Reported measurements

- Cu2O (Pn-3m, LO, infrared-active mode, 298 K): highest zone-centre phonon (lab-measured) 638 cm⁻¹
- MoO3 (film, orthorhombic α, CVD film annealed at 500 C, highest observed Raman mode): highest zone-centre phonon (lab-measured) 995 cm⁻¹
- HfSe3 (type B, Ag diatomic stretching mode): highest zone-centre phonon (lab-measured) 296 cm⁻¹
- HfSe3 (Ag diatomic Se-Se stretch): highest zone-centre phonon (lab-measured) 296 cm⁻¹
- Ca5(PO4)3(OH) (hydroxyapatite, OH stretch, same value in IR, 295 K): highest zone-centre phonon (lab-measured) 3572 cm⁻¹
- GaN (F-43m, zincblende, LO, 300 K): highest zone-centre phonon (lab-measured) 730 cm⁻¹
- CoFe2O4 (highest Raman-active mode, 298 K): highest zone-centre phonon (lab-measured) 696 cm⁻¹
- GaS (P63/mmc, β, A1g mode, 298 K): highest zone-centre phonon (lab-measured) 357.6 cm⁻¹
- HgS (P3121, α (cinnabar), A2 LO mode): highest zone-centre phonon (lab-measured) 361 cm⁻¹
- ZnGa2S4 (B (LO) mode): highest zone-centre phonon (lab-measured) 399 cm⁻¹
- RuO2 (P42/mnm, rutile, B2g, highest of Raman-active modes only): highest zone-centre phonon (lab-measured) 716 cm⁻¹
- Ge (Fd-3m, diamond type): highest zone-centre phonon (lab-measured) 301 cm⁻¹
- C (Fd-3m, diamond, triply degenerate, only first-order mode): highest zone-centre phonon (lab-measured) 1332.3 cm⁻¹
- Na0.12K0.88TaO3 (Pm-3m, cubic perovskite, 80 K): highest zone-centre phonon (lab-measured) 819 cm⁻¹
- BeO (P63mc, wurtzite, E1 LO): highest zone-centre phonon (lab-measured) 1095 cm⁻¹
- Ga2O3 (C2/m, β, Ag(10), highest Raman-active mode, 298 K): highest zone-centre phonon (lab-measured) 772 cm⁻¹
- HfS3 (Ag mode, 298 K): highest zone-centre phonon (lab-measured) 527 cm⁻¹
- CuAlS2 (I-42d, chalcopyrite, E LO mode): highest zone-centre phonon (lab-measured) 499 cm⁻¹
- Mg(OH)2 (P-3m1, brucite, A2u O-H stretching mode, IR-active): highest zone-centre phonon (lab-measured) 3698 cm⁻¹
- Ca3Fe2(SiO4)3 (andradite, highest Raman-active band): highest zone-centre phonon (lab-measured) 995 cm⁻¹
- InN (P63mc, wurtzite, E1(LO), 300 K): highest zone-centre phonon (lab-measured) 596 cm⁻¹
- CdS (P63mc, wurtzite, E1 LO): highest zone-centre phonon (lab-measured) 307 cm⁻¹
- Co3O4 (Fd-3m, film, spinel, A1g Raman mode, epitaxial (111) film on sapphire): highest zone-centre phonon (lab-measured) 691 cm⁻¹
- InP (F-43m, zincblende, LO mode): highest zone-centre phonon (lab-measured) 345 cm⁻¹
- MoO3 (b_u Mo-O stretch, 298 K): highest zone-centre phonon (lab-measured) 996 cm⁻¹
- GaN (P63mc, wurtzite, E1(LO), 298 K): highest zone-centre phonon (lab-measured) 740 cm⁻¹
- Cu3VS4 (P-43m, cubic, F2 LO mode, 300 K): highest zone-centre phonon (lab-measured) 449.5 cm⁻¹
- Ti3SiC2 (highest Raman-active mode, A1g): highest zone-centre phonon (lab-measured) 673 cm⁻¹
- GeTe (rhombohedral, A1 mode): highest zone-centre phonon (lab-measured) 140 cm⁻¹
- As (R-3m, A7, A1g mode, approximate): highest zone-centre phonon (lab-measured) 257 cm⁻¹
- Se (P3121, trigonal, A1 Raman): highest zone-centre phonon (lab-measured) 237 cm⁻¹
- Zr92.5Sc11Y4O207.5 (t' (tetragonal), highest Raman-active mode): highest zone-centre phonon (lab-measured) 640 cm⁻¹